Measured properties

According to lab measurements, FeAl2O4 (hercynite) has a melting point of 1780 °C.
In the laboratory, Mo2S3 shows a melting point of 1807 °C.
According to lab measurements, SiF3Cl has a melting point of -142 °C.
In the laboratory, CdSiP2 (I-42d, chalcopyrite) shows a melting point of 1120 °C.
In the laboratory, Ge (cubic) shows a melting point of 936 °C.
According to lab measurements, Na3Fe(SO4)3 has a melting point of 624 °C.
According to lab measurements, Y2O3 (cubic) has a melting point of 2439 °C.
In the laboratory, P2O5 (at 4600 mm Hg) shows a melting point of 569 °C.
In the laboratory, TiBr3(H2O)6 (monoclinic) shows a melting point of 115 °C.
In the laboratory, Ti (bcc, approximate) shows a melting point of 1670 °C.
In the laboratory, ReSi1.8 (congruent) shows a melting point of 1940 °C.
In the laboratory, (NPF2)3 shows a melting point of 26 °C.
In the laboratory, CaAl12O19 (hexagonal) shows a melting point of 1830 °C.
In the laboratory, Bi3Tl2 shows a melting point of 213 °C.
According to lab measurements, WCl5 has a melting point of 243 °C.
According to lab measurements, TeO2 (paratellurite) has a melting point of 733 °C.
According to lab measurements, MgCu2 has a melting point of 800 °C.
According to lab measurements, Nb2O5 has a melting point of 1485 °C.
According to lab measurements, AlH2I has a melting point of 35 °C.
According to lab measurements, Li2Bi2O5 has a melting point of 700 °C.
According to lab measurements, NH4AlCl4 has a melting point of 303 °C.
In the laboratory, Pt0.68Rh0.32 (composition converted from 20 wt% Rh) shows a melting point of 1900 °C.
In the laboratory, NaAl(SO4)2(H2O)12 (alum) shows a melting point of 61 °C.
In the laboratory, Y5Si3 (congruent) shows a melting point of 1875 °C.
According to lab measurements, Pa has a melting point of 1555 °C.
In the laboratory, Mn3O4 shows a melting point of 1580 °C.
According to lab measurements, InSb (F-43m, sphalerite) has a melting point of 535 °C.
In the laboratory, Be3Al2Si6O18 (beryl, incongruent, major melting) shows a melting point of 1475 °C.
In the laboratory, H2 (solid) shows a melting point of -259.19 °C.
In the laboratory, Ca(NO3)2(H2O)3 (triclinic) shows a melting point of 51.1 °C.
In the laboratory, UAl4 (orthorhombic, incongruent, peritectic) shows a melting point of 732 °C.
According to lab measurements, Ti (polycrystal, commercial purity, ASTM grade 1) has a melting point of 1670 °C.